It takes 8.3 eV to lift an electron across the band gap of Ca₂P₂O₇.

NbO₂ is a semiconductor whose band gap is about 0.88 eV.